Laboratory data

[experimental] Re (empirical, from tunnelling, Tc and specific heat): electron–phonon coupling constant = 0.46
[experimental] NbN: electron–phonon coupling constant = 0.95
[experimental] Zr65Cu35 (amorphous, derived from measured Tc and Debye temperature, McMillan): electron–phonon coupling constant = 0.53
[experimental] Zr (empirical, from tunnelling, Tc and specific heat): electron–phonon coupling constant = 0.45
[experimental] Be (from Tc and Debye temperature, mu* = 0.1, McMillan): electron–phonon coupling constant = 0.23
[experimental] TaS2 (1T, nearly commensurate CDW phase, (001) surface, from Debye-Waller slope): electron–phonon coupling constant = 0.91
[experimental] Ir (from Tc and Debye temperature with mu* = 0.13, McMillan): electron–phonon coupling constant = 0.33
[experimental] Ta (empirical, from tunnelling, Tc and specific heat): electron–phonon coupling constant = 0.69